Values from experiment

compound, source, work function [eV]
Ni, experimental, 4.9
"SrB6 (film, from Richardson plot, thick coating)", experimental, 2.7
Au, experimental, 5.22
"C (polycrystal, Richardson plot value, fitted with A)", experimental, 4.5
Cu, experimental, 4.86
"Pt (polycrystal, fcc)", experimental, 5.65
W, experimental, 4.7
"Ag (film, thick layer deposited on Ru)", experimental, 4.72
"C (monolayer, graphene, undoped transferred graphene film)", experimental, 4.52
"TiO2 ((110) face, oxygen-depleted surface, annealed in vacuum)", experimental, 4.46
YbB6 (approximate), experimental, 2.6
"Sb2Te3 (film, p-type)", experimental, 4.94